As measured, CdTe (298 K) is found to have a unit cell of a = 6.477 Å.

ScP (Fm-3m, NaCl type, 298 K) was studied experimentally, and its unit cell equals a = 5.309 Å.